Measured properties

SiO2 (amorphous, fused quartz, low-field, drift, 300 K) by measurement -> electron mobility 20 cm²/(V s)
GaAs (F-43m, zincblende, high purity, 300 K) by measurement -> electron mobility 8500 cm²/(V s)
Si (doped with 1e16 cm-3 phosphorus, 300 K) by measurement -> electron mobility 1100 cm²/(V s)
GaP0.05As0.95 (6e+17 carriers per cm³, epitaxial, n-type, Se, Te or Sn doped, 300 K) by measurement -> electron mobility 4000 cm²/(V s)